Laboratory data

- ZnAl2O4 (Fd-3m, gahnite, spinel, 299 K): unit cell (experimental) a = 8.085 Å
- Gd(OH)2Cl (1s monoclinic): unit cell (experimental) b = 3.74 Å
- Zn3Pb2Te2P2O14 (monoclinic): unit cell (experimental) a = 5.272 Å, b = 7.943 Å, c = 15.213 Å
- SrCO3 (strontianite): unit cell (experimental) b = 8.4 Å, c = 5.12 Å
- Ca2SiO4 (powder, γ): unit cell (experimental) a = 6.758 Å, b = 5.077 Å, c = 11.21 Å
- ZnO (film, 1000 nm sputtered film deposited at 400 C): unit cell (experimental) a = 3.247 Å, c = 5.222 Å
- Pb0.5Cu0.5SrLaCuO5 (P4/mmm, ceramic, (Pb/Cu)-1201, furnace-cooled in oxygen): unit cell (experimental) a = 3.787 Å, c = 8.652 Å
- RbBiNb2O7 (Dion-Jacobson): unit cell (experimental) a = 11.232 Å, b = 5.393 Å, c = 5.463 Å